{"formula": "SiO2 (at 589 nm, quartz (amethyst), pale purple gem)", "source": "measured", "birefringence": 0.009}
{"formula": "Zn2SiO4 (at 589 nm, β)", "source": "measured", "birefringence": 0.009}
{"formula": "Be3Al2Si6O18 (beryl, aquamarine, blue gem variety)", "source": "measured", "birefringence": 0.006}
{"formula": "Al(OH)3 (P21/c, hydrargillite (gibbsite))", "source": "measured", "birefringence": 0.023}